Experiments find that Fe0.512Ni0.488 (50 wt% Ni, with 0.35 wt% Si, annealed, 298 K) has a resistivity of 48 μΩ cm.
Experiments find that Cu (annealed, 195 K) has a resistivity of 1.03 μΩ cm.
Experiments find that TiB2 (P6/mmm) has a resistivity of 13 μΩ cm.
Experiments find that ZrB2 (298 K) has a resistivity of 9.2 μΩ cm.
Experiment gives Ni3Sn4 (293 K) a resistivity of 28.5 μΩ cm.
Experiments find that Cd (ideal part, residual resistivity excluded; mean over directions, 273 K) has a resistivity of 6.73 μΩ cm.
Experiment gives Ag0.935Mg0.065 (1.55 wt% Mg, 298 K) a resistivity of 4.65 μΩ cm.
Experiments find that Au (polycrystal, 100 K) has a resistivity of 0.65 μΩ cm.
Experiment gives Be (99.99 wt% pure, along c, 273 K) a resistivity of 3.67 μΩ cm.
Experiment gives Al (conductivity, commercial purity, hard drawn, 293 K) a resistivity of 2.82 μΩ cm.
Experiments find that Bi (annealed, 298 K) has a resistivity of 107.5 μΩ cm.
Experiment gives Pt (ideally pure, 200 K) a resistivity of 6.76 μΩ cm.
Experiments find that Ru (hcp, 273 K) has a resistivity of 6.71 μΩ cm.
Experiments find that Mo (273 K) has a resistivity of 4.9 μΩ cm.
Experiment gives Ga (along c, 213 K) a resistivity of 5.65 μΩ cm.
Experiments find that TaSi2 has a resistivity of 50 μΩ cm.